Reported measurements

## Na2ZnSi3O8 (monoclinic)
Experimental results
unit cell: a = 6.66 Å, b = 8.63 Å, c = 6.41 Å

## K2U6O19(H2O)11 (compreignacite)
Experimental results
unit cell: a = 7.16 Å, b = 12.16 Å, c = 14.88 Å